CdSe0.4Te0.6's band gap is about 1.4 eV.

PbTe ($E_g$ = 0.31 eV) is a narrow-gap material.